Reported measurements

formula	unit cell (lab-measured)
BaZn0.33Nb0.67O3 (perovskite, cubic or pseudocubic cell)	a = 4.07 Å
AgBr (Fm-3m, sodium chloride structure, 298 K)	a = 5.77 Å
CaF2 (Fm-3m, fluorite)	a = 5.47 Å
HfSe3 (ZrSe3 type, variant B)	a = 5.39 Å, b = 3.72 Å, c = 9.43 Å
LiInSe2	a = 7.2 Å, b = 8.41 Å, c = 6.79 Å
CaFeSi2O6 (hedenbergite)	a = 9.84 Å, b = 9.03 Å, c = 5.25 Å
Cu3Ge (film, ε1, orthorhombic)	a = 5.28 Å, b = 4.22 Å, c = 4.54 Å
TlYTe2 (monoclinic)	a = 7.68 Å, b = 17.51 Å, c = 4.3 Å